Measured properties

Measurements on Ir (1000 K) yield a linear thermal expansion coefficient of 8.4 10⁻⁶/K.
By experiment, one obtains for Cr2O3 (R-3c, corundum, along a, 298 to 1343 K) a linear thermal expansion coefficient of 7.8 10⁻⁶/K.
By experiment, one obtains for Al2O3 (ceramic, 99.2% Al2O3, 0.6% SiO2, 289 to 1283 K) a linear thermal expansion coefficient of 7.2 10⁻⁶/K.
By experiment, one obtains for ZrO2 (tetragonal, approximate) a linear thermal expansion coefficient of 13 10⁻⁶/K.